Experimental results

[experimental] ZrO2: melting point = 2700 °C
[experimental] GeSe2 (hexagonal): melting point = 740 °C
[experimental] KCl (sylvite): melting point = 776 °C
[experimental] Na3PO4: melting point = 1545 °C
[experimental] BF3: melting point = -126.7 °C
[experimental] RbI (Fm-3m, B1): melting point = 656 °C
[experimental] Cu9Te5 (incongruent): melting point = 727 °C
[experimental] NiTiO3: melting point = 1775 °C